formula	density (measured) [g/cm³]
ZrBe13	2.72
KB5O8(H2O)4 (orthorhombic, given as specific gravity)	1.74
CuSO4(H2O)5 (P-1, chalcanthite, 298 K)	2.2912
Ta2C	15
TlGaGeS4 (orthorhombic, calculated from X-ray cell)	4.564
LiBO2 (monoclinic, 298 K)	2.18
TaB (Cmcm, CrB type)	14
B4C (theoretical density for B12C3)	2.52
MgSO4(H2O)7 (orthorhombic)	1.636
Sb (printed as specific gravity)	6.68
MgAl2O4 (Fd-3m, spinel)	3.63
V2O5	3.34
(NH4)2.46Cs0.54Ga2(PO4)3 (monoclinic, calculated from X-ray cell)	3.0731
CaAl4O7	2.9
Al2O3 (fibre pulled from melt)	4
Ca3Cr2(SiO4)3 (uvarovite garnet)	3.8